| composition | band gap [eV], measured |
|---|---|
| Na0.5Bi0.5TiO3 (perovskite) | 3.1 |
| Cu2HgGeS4 (high-temperature orthorhombic) | 1.6 |
| Te (along c, 300 K) | 0.33 |
| Mg0.33Zn0.67O (film, single-crystal film grown by laser MBE) | 3.99 |
| BaBi5Ti3O14I (Sillen-Aurivillius) | 2.48 |
| Sn (Fd-3m, diamond, 300 K) | 0.0 |
| P (black phosphorus, from intrinsic conduction at high temperature, electrical conductivity) | 0.33 |
| Yb2GeSe5 | 1.5 |
| Cu3AsS4 (photoelectric, 77 K) | 1.48 |
| CrSi2 (P6222, film, C40, from electrical measurements) | 0.27 |
| In0.5Ga0.5P (direct, 13 K) | 1.99 |
| GaSb (cubic, direct, 4.2 K) | 0.81 |